Reported measurements

Gd3Fe5O12 (garnet) was studied experimentally, and its Curie temperature equals 564 K.

Bi0.5Sr0.4Pb0.1Fe0.5Cr0.25Nb0.25O3 (perovskite, approximate) was studied experimentally, and its Curie temperature equals 470 K.

Co was studied experimentally, and its Curie temperature equals 1418 K.

GdMn12 (I4/mmm, ThMn12 type, ordering of lanthanide moments only; Mn orders antiferromagnetically at higher temperature) was studied experimentally, and its Curie temperature equals 5 K.

As measured, Co2TiGa (Fm-3m, L2_1) is found to have a Curie temperature of 130 K.

Cu(NH4)2Br4(H2O)2 (sample I, from critical fit to specific heat) was studied experimentally, and its Curie temperature equals 1.675 K.

As measured, Fe (high-purity iron) is found to have a Curie temperature of 1043 K.

As measured, EuS (Fm-3m, NaCl type) is found to have a Curie temperature of 16.2 K.

RhMnGe (C22 type) was studied experimentally, and its Curie temperature equals 636 K.

DyGa was studied experimentally, and its Curie temperature equals 116 K.

Fe3O4 (spinel) was studied experimentally, and its Curie temperature equals 860 K.

La0.7Sr0.3MnO3 (approximate) was studied experimentally, and its Curie temperature equals 350 K.

As measured, Y3Co0.8Fe3.4Ge0.8O12 is found to have a Curie temperature of 420 K.

Fe3GeTe2 (approximate value) was studied experimentally, and its Curie temperature equals 230 K.

Co2Ti1.25Al0.75 (Fm-3m, polycrystal, L21 Heusler) was studied experimentally, and its Curie temperature equals 155 K.

As measured, PrCo12B6 (R-3m, SrNi12B6 type) is found to have a Curie temperature of 177 K.

As measured, PrFe4As12 (Im-3, filled skutterudite, complex ferromagnetic order) is found to have a Curie temperature of 18 K.

Fe3O4 (magnetite) was studied experimentally, and its Curie temperature equals 850 K.

Tb3Al2 was studied experimentally, and its Curie temperature equals 190 K.

Dy (hexagonal, helical to ferromagnetic transition) was studied experimentally, and its Curie temperature equals 85 K.

As measured, Fe2O3 (powder, γ, cubic spinel structure) is found to have a Curie temperature of 860 K.

As measured, BaFe18O27 (P63/mmc, W-type) is found to have a Curie temperature of 728 K.

As measured, Fe60Mn20B20 (amorphous) is found to have a Curie temperature of 210 K.

As measured, Tb (antiferromagnetic above this, up to the Néel temperature) is found to have a Curie temperature of 220 K.

As measured, Mn4N (antiperovskite, ferrimagnetic ordering, printed as TN) is found to have a Curie temperature of 745 K.

La(Fe0.885Si0.115)13 was studied experimentally, and its Curie temperature equals 198 K.

La0.6667Ca0.3333MnO3 (polycrystal, in 0.1 T field) was studied experimentally, and its Curie temperature equals 250 K.

Tb0.9Ho0.1 (helical to ferromagnetic transition) was studied experimentally, and its Curie temperature equals 195 K.

As measured, Y3Fe4.75Ga0.25O12 (Ia-3d, garnet) is found to have a Curie temperature of 519 K.

As measured, ZrFe2 (approximate) is found to have a Curie temperature of 620 K.

Ni0.72Fe0.18Mn0.1 was studied experimentally, and its Curie temperature equals 672 K.

As measured, Cu0.5Zn0.3Fe2.2O4 (heated in air, slowly cooled) is found to have a Curie temperature of 558 K.